Values from experiment

Experiment gives CdS (hexagonal, class 6mm) a density of 4.82 g/cm³.
Experiments find that MoBe12 has a density of 3.027 g/cm³.
Experiment gives (NH4)2CrO4 (284 K) a density of 1.88 g/cm³.
Experiments find that BaAl2Si2O8(H2O) (P21, cymrite, calculated from X-ray cell) has a density of 3.45 g/cm³.
Experiment gives Pr (298 K) a density of 6.78 g/cm³.
Experiments find that Al (conductor material) has a density of 2.7 g/cm³.
Experiment gives Be2SiO4 (R-3, phenakite) a density of 2.95 g/cm³.
Experiment gives FeSb2 (Pnnm, loellingite, 298 K) a density of 8.16 g/cm³.
Experiment gives Tl2S5 a density of 5.19 g/cm³.
Experiments find that Te2O5 (P21) has a density of 5.69 g/cm³.
Experiment gives Ge21Te76Se3 (amorphous) a density of 5.65 g/cm³.
Experiment gives B (298 K) a density of 2.466 g/cm³.
Experiments find that Be (P63/mmc, hcp, 293 K) has a density of 1.84 g/cm³.
Experiment gives Cr2AlC (211 MAX phase, theoretical density from lattice parameters) a density of 5.24 g/cm³.
Experiments find that Fe0.98Ge0.02 (α solid solution, heat treated at 1000 C) has a density of 7.87 g/cm³.
Experiment gives SiO2 (cristobalite, from specific gravity) a density of 2.32 g/cm³.
Experiment gives VS4 (patronite) a density of 2.81 g/cm³.
Experiments find that Mg2SiO4 (forsterite) has a density of 3.243 g/cm³.
Experiment gives Ta4AlC3 (ceramic, β) a density of 13.28 g/cm³.
Experiments find that LaB6 (cubic) has a density of 4.61 g/cm³.
Experiment gives Dy (293 K) a density of 8.44 g/cm³.
Experiments find that KNO2 (given as specific gravity) has a density of 1.915 g/cm³.
Experiments find that LiClO4 has a density of 2.429 g/cm³.
Experiment gives PbAs2S4 (P212121, sartorite) a density of 5.1 g/cm³.